Laboratory data

composition	monoclinic angle β (measured) [°]
Ho2(OH)4SO4 (powder)	99.77
Sr2CdWO6 (double perovskite)	90.07
LaCl3(H2O)7 (monoclinic)	114.3
Ca0.304Gd0.044Cd0.174U0.116Ce0.304Pu0.058PO4 (ceramic, monazite, nominal composition)	103.5
Y2AlCrO6 (double perovskite)	90.01
Cs6GaSb3 (monoclinic)	101.1
CuBr2(NH3)2 (α)	94.8
K2Cu(SO4)2(H2O)6 (cyanochroite)	104.5